## TiSb (NiAs type, for Ti-Sb)
Measured results
bond length: 2.82 Å

## PuGe3 (Pm-3m, AuCu3 type, for Pu-Ge)
Measured results
bond length: 2.99 Å

## InGaZnO4 (powder, for Ga-O)
Measured results
bond length: 1.88 Å

## CuCl2 (four equatorial bonds of elongated octahedron, for Cu-Cl)
Measured results
bond length: 2.262 Å

## TiO2 (I41/amd, anatase, shortest, four of six bonds, for Ti-O)
Measured results
bond length: 1.937 Å

## NbSe3 (P21/m, NbSe3 type, monoclinic, Se(2)-Se(3) pair, Nb I chain, for Se-Se)
Measured results
bond length: 2.485 Å

## K2MnCl6 (Fm-3m, powder, K2PtCl6 type, for Mn-Cl)
Measured results
bond length: 2.276 Å

## Li2SrSiO4 (P3121, hexagonal, average over eight-coordinate Sr site, for Sr-O)
Measured results
bond length: 2.633 Å

## Cs2ZnCl4 (longest of four bonds in distorted tetrahedron, for Zn-Cl)
Measured results
bond length: 2.259 Å

## CuSO4(H2O)5 (short equatorial bonds of elongated CuO6 octahedron, for Cu-O)
Measured results
bond length: 1.97 Å

## CuS (P63/mmc, covellite, S(2)-S(2), parallel to c, for S-S)
Measured results
bond length: 2.07 Å

## Se (A8, for Se-Se, 298 K)
Measured results
bond length: 2.374 Å